Measured properties

Task: give the experimental result for PbMnO2(OH) (quenselite).
Answer: density 6.8 g/cm³

Q: What density has been measured for SiO2 (α-quartz)?
A: 2.6 g/cm³.

Q: What density has been measured for BeSO4 (X-ray density, ambient temperature, 298 K)?
A: 2.5 g/cm³.

Q: What density has been measured for Gd2O2S (hexagonal, Tb-doped phosphor)?
A: 7.4 g/cm³.

Task: give the experimental result for Th2Al.
Answer: density 9.7 g/cm³

Task: give the experimental result for RbHf2(PO4)3 (X-ray density).
Answer: density 4.6 g/cm³

Task: give the experimental result for AlPb2TeO6Cl (backite, calculated from X-ray cell).
Answer: density 5.6 g/cm³

Q: What density has been measured for Pr2(SO4)3(H2O)8 (301.65 K)?
A: 2.8 g/cm³.

Q: What density has been measured for ZnS (blende)?
A: 4.1 g/cm³.

Task: give the experimental result for (NH4)2SO4 (293 K).
Answer: density 1.8 g/cm³

Q: What density has been measured for Al2SiO5 (andalusite)?
A: 3.2 g/cm³.

Q: What density has been measured for Y1.896Zr0.052O2.948 (5.2 mol% ZrO2 in Y2O3)?
A: 5.1 g/cm³.

Q: What density has been measured for Ag (silver, cubic)?
A: 10 g/cm³.

Task: give the experimental result for Tl6Si2Te6 (triclinic, X-ray density from lattice parameters).
Answer: density 7.4 g/cm³

Task: give the experimental result for Nb (bcc).
Answer: density 8.6 g/cm³

Q: What density has been measured for Mg(UO2)2(AsO4)2(H2O)8 (P4/n, meta-novacekite, X-ray density)?
A: 3.7 g/cm³.